NiO (film, as-deposited by e-beam evaporation, polycrystalline, UV-Vis Tauc plot) was studied experimentally, and its optical gap equals 3.54 eV.
InP (film, 1.2e+18 carriers per cm³, n-type, Se-doped, Burstein-Moss shifted photoluminescence edge, photoluminescence edge, 300 K) was studied experimentally, and its optical gap equals 1.32 eV.
As measured, LaTaO2N is found to have an optical gap of 2.0 eV.
Si0.8H0.2 (amorphous, film, a-Si:H, reactively sputtered, 20 at.% H, Tauc extrapolation) was studied experimentally, and its optical gap equals 1.89 eV.
As measured, WO3 (film, indirect, diffuse reflectance Tauc plot) is found to have an optical gap of 2.63 eV.
Ga0.922Sb0.078N (P63mc, film, wurtzite, direct, sputtered at 200 C, UV-Vis Tauc plot, 298 K) was studied experimentally, and its optical gap equals 2.93 eV.
ZnSe (film, direct, sputtered at 120 W, 351 nm thick, optical absorption Tauc plot) was studied experimentally, and its optical gap equals 2.65 eV.
SrLiAl3N4 was studied experimentally, and its optical gap equals 4.7 eV.
As measured, InP (F-43m, zincblende, direct, 300 K) is found to have an optical gap of 1.27 eV.
Cu2O (powder, diffuse reflectance Tauc plot) was studied experimentally, and its optical gap equals 1.92 eV.
As measured, C0.39H0.61 (amorphous, film, a-C:H, rf anode PECVD, optical absorption) is found to have an optical gap of 4.1 eV.
PtS2.06 (indirect, 300 K) was studied experimentally, and its optical gap equals 0.95 eV.
PbTe (linear extrapolation to 0 K, approximate, 0 K) was studied experimentally, and its optical gap equals 0.18 eV.
As measured, Mg0.06Zn0.94O (P63mc, film, wurtzite, transmittance Tauc plot) is found to have an optical gap of 3.51 eV.
As measured, TiO2 (amorphous, film, direct Tauc fit, spin-coated, annealed at 150 C, porous, Tauc plot) is found to have an optical gap of 3.84 eV.
As measured, Al2O3 (R-3c, corundum (α)) is found to have an optical gap of 8.75 eV.
As measured, TiO2 (powder, from absorption band edge at 374 nm, UV-vis diffuse reflectance) is found to have an optical gap of 3.31 eV.
As measured, CdAs2 (tetragonal, along c, 0 K) is found to have an optical gap of 1.0 eV.
As measured, SrBi2O6 (diffuse reflectance) is found to have an optical gap of 1.93 eV.
NiO (film, 20 nm thick, DC sputtered at 7.4% O2, unannealed, UV-Vis-NIR spectrophotometry, 298 K) was studied experimentally, and its optical gap equals 4.13 eV.
As measured, BiOBr (tetragonal matlockite) is found to have an optical gap of 2.64 eV.
As measured, GaAs (amorphous, film, unhydrogenated stoichiometric film, sputtered at 290 C) is found to have an optical gap of 1.55 eV.
As measured, TiS2 (P-3m1, C6, Ti1+xS2, x near 0, 298 K) is found to have an optical gap of 0.7 eV.
GeO2 (P42/mnm, rutile, direct-allowed transition) was studied experimentally, and its optical gap equals 5.35 eV.